Researchers measured CuSe (α, 298.15 K) and found that its heat capacity is 50 J/(mol K).

When SiO2 (amorphous, fused silica) is measured, the heat capacity is 43 J/(mol K).

When MgCl2 (298 K) is measured, the heat capacity is 71 J/(mol K).

Researchers measured Al2Si2O5(OH)4 (kaolin) and found that its heat capacity is 233 J/(mol K).

Researchers measured KF (323 K) and found that its heat capacity is 50 J/(mol K).

When Yb (fcc, 273 K) is measured, the heat capacity is 25 J/(mol K).

Researchers measured Sb (298 K) and found that its heat capacity is 25 J/(mol K).

When Ag (298 K) is measured, the heat capacity is 25 J/(mol K).

When Au (mean specific heat) is measured, the heat capacity is 26 J/(mol K).

When Y2O3 (300 K) is measured, the heat capacity is 103 J/(mol K).

When Si (diamond, 300 K) is measured, the heat capacity is 20 J/(mol K).

When ZrO2 (monoclinic, 298 K) is measured, the heat capacity is 56 J/(mol K).